Values from experiment

## MgO (at 633 nm)
Measured results
refractive index: 1.736

## Cu (at 600 nm)
Measured results
refractive index: 0.34

## Au (film, at 650 nm, evaporated on glass, annealed or aged)
Measured results
refractive index: 0.19

## LiNbO3 (R3c, at 600 nm, congruent composition, along c)
Measured results
refractive index: 2.2083

## Sr (at 633 nm)
Measured results
refractive index: 0.62

## CaMgSi2O6 (at 589 nm, diopside, greatest principal value)
Measured results
refractive index: 1.702

## CsI (at 2000 nm, 300 K)
Measured results
refractive index: 1.7458

## C (Fd-3m, at 546.1 nm, diamond, natural type IIa)
Measured results
refractive index: 2.4237

## Cu (at 632.8 nm, 298 K)
Measured results
refractive index: 0.27002

## CuPbAsO4OH (Pnma, at 589 nm, duftite, greatest principal value)
Measured results
refractive index: 2.1

## Al3BO6 (at 589 nm, middle principal value)
Measured results
refractive index: 1.603

## Cs2Ni(SO4)2(H2O)6 (at 589 nm, middle principal value, 298 K)
Measured results
refractive index: 1.5129

## KAl3Si3O10(OH)2 (muscovite, orientation-averaged, visible, relative to air)
Measured results
refractive index: 1.59

## NH4NO3 (Pmmn, at 589 nm, orthorhombic, G0_11, middle principal value)
Measured results
refractive index: 1.612

## Zn2SiO4 (at 589 nm, γ, least principal value)
Measured results
refractive index: 1.685

## SiO2 (amorphous, film, at 2000 nm)
Measured results
refractive index: 1.44